Experimental results

When Cu2MnAl (Fm-3m, L2_1 (Heusler), 77 K) is measured, the magnetic anisotropy constant is -0.00037 MJ/m³.
When Mn0.19Ni0.17Fe2.64O4 (K1, 90 K) is measured, the magnetic anisotropy constant is -0.0143 MJ/m³.
Researchers measured (MnO)35(MgO)22(Fe2O3)43 (300 K) and found that its magnetic anisotropy constant is -0.00108 MJ/m³.
Researchers measured La2Fe14B and found that its magnetic anisotropy constant is 1.1 MJ/m³.
Researchers measured Cu2MnAl (K1, approximate) and found that its magnetic anisotropy constant is -0.00047 MJ/m³.
When Fe2.05Ti0.95O4 (Fd-3m, spinel, K1, 77 K) is measured, the magnetic anisotropy constant is 0.058 MJ/m³.
When Y2Fe14B (tetragonal, K1, easy axis c, 4.2 K) is measured, the magnetic anisotropy constant is 0.8 MJ/m³.
When SrFe12O19 (P63/mmc, magnetoplumbite, uniaxial K1) is measured, the magnetic anisotropy constant is 0.3 MJ/m³.
Researchers measured Fe0.260Co0.246Ni0.494 (K1, 298 K) and found that its magnetic anisotropy constant is 0.00035 MJ/m³.
When Fe (alpha) is measured, the magnetic anisotropy constant is 0.048 MJ/m³.
When SmFe11Ti (I4/mmm, ThMn12 type, 298 K) is measured, the magnetic anisotropy constant is 4.9 MJ/m³.
Researchers measured Fe3O4 (magnetite) and found that its magnetic anisotropy constant is -0.012 MJ/m³.
Researchers measured LuFe4B and found that its magnetic anisotropy constant is 0.56 MJ/m³.
Researchers measured Fe0.5Co0.5 (K1, 293 K) and found that its magnetic anisotropy constant is -0.0068 MJ/m³.
When BaFe18O27 (293 K) is measured, the magnetic anisotropy constant is 0.3 MJ/m³.
When MnFe2O4 (spinel, 298 K) is measured, the magnetic anisotropy constant is -0.003 MJ/m³.